## FeTe (P63/mmc, NiAs type)
Experimental results
unit cell: a = 3.8 Å, c = 5.65 Å

## Ni3N (powder, ε-Fe3N type, hcp Ni subcell, not the sqrt(3) supercell)
Experimental results
unit cell: a = 2.67 Å, c = 4.31 Å

## KFeGe3O8 (high sanidine, 298 K)
Experimental results
unit cell: a = 8.89 Å, b = 13.7 Å, c = 7.54 Å

## HLa2Ti2NbO10 (powder, CsCa2Nb3O10 type, anhydrous phase unstable)
Experimental results
unit cell: a = 3.83 Å, c = 14.52 Å